Experimental results

Researchers measured AgCuSe (eucairite) and found that its unit cell is a = 4.11 Å, b = 4.07 Å, c = 6.31 Å. When Ca2Mg(PO4)2(H2O)2 (collinsite) is measured, the unit cell is a = 5.73 Å, b = 6.78 Å, c = 5.44 Å. When Zn3(PO4)2(H2O)4 (hopeite) is measured, the unit cell is a = 10.59 Å, b = 18.33 Å, c = 5.03 Å. When KMnF3 (monoclinic, distorted perovskite, pseudocubic perovskite cell, 78 K) is measured, the unit cell is b = 4.17 Å. Researchers measured NaAlH4 (scheelite type) and found that its unit cell is a = 5.02 Å, c = 11.35 Å. Researchers measured Fe and found that its unit cell is a = 2.86 Å. When KBr (Fm-3m, NaCl type, 298 K) is measured, the unit cell is a = 6.6 Å. Researchers measured K2Sc2Ge2O7(OH)2 and found that its unit cell is a = 7.06 Å, b = 11.35 Å, c = 10.67 Å. Researchers measured SrCuO2 (film, tetragonal, epitaxial on SrTiO3(001), grown at 700 °C) and found that its unit cell is c = 3.45 Å. Researchers measured PrAlO3 (perovskite, pseudocubic one-formula cell) and found that its unit cell is a = 3.76 Å. When Hg2GeS4 (hexagonal-rhombohedral) is measured, the unit cell is a = 7.17 Å, c = 34.9 Å. Researchers measured ErNi4B (P6/mmm, 298 K) and found that its unit cell is a = 4.96 Å.